Measured properties

TiAl3 (I4/mmm, D0_22) | experimental | unit cell a = 3.851 Å
Na2SO4(H2O)10 (P21/c setting) | experimental | unit cell a = 11.52 Å, b = 10.344 Å, c = 12.84 Å
V3Ni (cubic) | experimental | unit cell a = 4.701 Å
NH4PO3 (II) | experimental | unit cell a = 4.256 Å, b = 6.475 Å, c = 12.04 Å
Zr6CoAl2 (P-62m, powder, β1-K2UF6 type) | experimental | unit cell a = 7.93 Å, c = 3.31 Å
SiC (P63mc, α, hexagonal, polytype uncertain) | experimental | unit cell a = 3.08 Å
CaSnO3 (perovskite, distorted perovskite, multiple cell, beta 91.5 deg) | experimental | unit cell a = 7.9 Å, b = 7.88 Å, c = 7.9 Å
Ba3.75Nd9.5Ti18O54 | experimental | unit cell a = 22.348 Å, b = 12.194 Å, c = 7.677 Å
Mn2TiO4 (Fd-3m, β, cubic spinel) | experimental | unit cell a = 8.68 Å
IrSn1.5Se1.5 (skutterudite, pseudocubic cell) | experimental | unit cell a = 8.967 Å
LuNi4P2 (P42/mnm, polycrystal) | experimental | unit cell a = 7.047 Å, c = 3.583 Å
Ni0.961S (P63/mmc, powder, β, NiAs type, quenched from 485 °C) | experimental | unit cell a = 3.434 Å, c = 5.323 Å
VCl2 (P-3m1, powder, CdI2 type) | experimental | unit cell a = 3.6 Å, c = 5.83 Å
Nd5Fe18B18 (η, orthorhombic Nowotny phase) | experimental | unit cell a = 7.117 Å, b = 7.117 Å, c = 35.07 Å
PrMn2O5 (298 K) | experimental | unit cell a = 7.54 Å, b = 8.66 Å, c = 5.7 Å
USiO4 (I41/amd, coffinite (zircon type), natural mineral sample) | experimental | unit cell a = 6.938 Å, c = 6.291 Å
NdBiS3 (Sb2S3 type) | experimental | unit cell a = 11.4 Å, b = 11.27 Å, c = 3.94 Å
ReSi2 (I4/mmm, MoSi2 type) | experimental | unit cell a = 3.12 Å
Mn (α, 293 K) | experimental | unit cell a = 8.914 Å
ThSi (orthorhombic) | experimental | unit cell a = 5.89 Å, b = 7.88 Å, c = 4.15 Å
HBO2 (monoclinic β, P21/a setting) | experimental | unit cell a = 7.132 Å
La2CuO4 (powder, orthorhombic distorted K2NiF4 type) | experimental | unit cell a = 5.366 Å, b = 5.402 Å, c = 13.149 Å
CuAl2 (tetragonal) | experimental | unit cell a = 6.062 Å, c = 4.89 Å
Na2Se (Fm-3m, fluorite) | experimental | unit cell a = 6.81 Å
PrNiGe (TiNiSi type) | experimental | unit cell a = 7.276 Å, b = 4.343 Å, c = 7.298 Å
Ag4Pb (P63/mmc, A3) | experimental | unit cell a = 2.92 Å, c = 4.76 Å
Am (hexagonal) | experimental | unit cell a = 3.47 Å, c = 11.24 Å
Hg3S2ClI (radtkeite) | experimental | unit cell a = 16.85 Å, b = 20.27 Å, c = 9.133 Å
NiSi2 (cubic) | experimental | unit cell a = 5.395 Å
Li2AuMg (fcc, 16 atoms per cell) | experimental | unit cell a = 6.442 Å
Nb3Pt (Pm-3n, A15) | experimental | unit cell a = 5.153 Å
NiMgSb (fluorite-derived) | experimental | unit cell a = 6.048 Å